Laboratory data

Fe(OH)2 (at 589 nm, along c) by measurement -> refractive index 1.707
Y3Al5O12 (at 1064 nm, garnet, cubic) by measurement -> refractive index 1.82